Experimental results

[experimental] CaI2 (CdI2 type, 298 K): formation enthalpy = -127.8 kcal/mol